Experimental results

- LiAlSiO4(H2O)2 (at 589 nm, least principal value): refractive index (experimental) 1.525
- BeSeO4(H2O)4 (at 589 nm, orthorhombic, least principal value): refractive index (experimental) 1.4664
- Ca5(PO4)3F (at 589 nm, along c): refractive index (experimental) 1.63
- MnCl2 (white light, along c): refractive index (experimental) 1.622
- MgCO3 (R-3c, at 589 nm, magnesite, pure, in the basal plane): refractive index (experimental) 1.7
- MgFe2(PO4)2(OH)2(H2O)8 (at 589 nm, ushkovite, triclinic): refractive index (experimental) 1.637
- Nd2O3 (film, at 550 nm, evaporated film): refractive index (experimental) 2.05
- LiI (Eu-doped, Li-6 isotope): refractive index (experimental) 1.96
- BeSO4(H2O)4 (at 589 nm, tetragonal, along c, 298 K): refractive index (experimental) 1.4328
- Al2O3 (corundum, average over directions, visible light): refractive index (experimental) 1.76
- Co (at 589 nm): refractive index (experimental) 2.12
- HgGa2S4 (at 1064 nm, along c, 298 K): refractive index (experimental) 2.5